Experimental results

- ZrZn2: Curie temperature (measured) 30 K
- Fe80P13C7 (amorphous): Curie temperature (measured) 587 K
- EuS: Curie temperature (measured) 17 K
- HoN: Curie temperature (measured) 13 K
- LiFe2O3F (spinel): Curie temperature (measured) 903 K
- Fe (film, (110) face, 1.9 monolayers thick on Ag(111)): Curie temperature (measured) 450 K
- EuErCuSe3 (Cmcm, KZrCuS3 type, ferrimagnetic to paramagnetic): Curie temperature (measured) 4.7 K
- MnFe0.85Ni0.10P0.51Si0.45B0.04 (P-62m, polycrystal, Fe2P type, first-order transition, in 1 T field): Curie temperature (measured) 289 K
- SmFe10Si2 (I4/mmm, ThMn12 type): Curie temperature (measured) 606 K
- HoCu3Mn4O12 (Im-3, CaCu3Mn4O12 type, approximate): Curie temperature (measured) 400 K
- Dy (P63/mmc, α-cph, transition from antiferromagnetic to ferromagnetic): Curie temperature (measured) 89 K
- Li0.5Fe2.44Ga0.06O4: Curie temperature (measured) 850 K
- UGa2: Curie temperature (measured) 129 K
- MnCo2O4 (spinel): Curie temperature (measured) 170 K
- WMn2B4: Curie temperature (measured) 560 K
- Sn0.95Fe0.05O2 (P42/mnm, ceramic, rutile): Curie temperature (measured) 360 K
- Pd0.98Fe0.02H0.65 (β-hydride, hydrogen content approximate): Curie temperature (measured) 3.7 K
- Zn0.5Ni0.5Fe2O4 (Fd-3m, polycrystal, spinel): Curie temperature (measured) 543 K
- UGe2 (orthorhombic): Curie temperature (measured) 53 K
- YTiO3 (perovskite): Curie temperature (measured) 25 K
- Tb: Curie temperature (measured) 220 K
- NpCl4 (body-centred tetragonal): Curie temperature (measured) 6.7 K
- FeGe (P213, B20, bulk): Curie temperature (measured) 280 K
- Cu2MnIn (Heusler): Curie temperature (measured) 500 K
- Ni (approximate, spectrographically standardized nickel): Curie temperature (measured) 633 K
- La2CoMnO6 (double perovskite, B-site ordered, approximate): Curie temperature (measured) 245 K
- SrRuO3 (bulk material, approximate): Curie temperature (measured) 160 K
- La0.7Sr0.2K0.1MnO3 (R-3c, ceramic, rhombohedral perovskite, at 50 mT): Curie temperature (measured) 360 K
- Co82Zr6Mo12 (film, 500 Å thick): Curie temperature (measured) 630 K
- Dy (P63/mmc, hcp, helical to ferromagnetic transition on cooling): Curie temperature (measured) 88 K
- Y3Fe5O12 (ferrimagnetic): Curie temperature (measured) 560 K
- Fe3N (ε): Curie temperature (measured) 567 K